{"formula": "Sc2W3O12 (intrinsic (lattice) expansion, axis average)", "source": "experimental", "linear thermal expansion coefficient [10⁻⁶/K]": -2.2}
{"formula": "Si3N4 (P63, β, mean over directions, 273 to 1273 K)", "source": "experimental", "linear thermal expansion coefficient [10⁻⁶/K]": 3.39}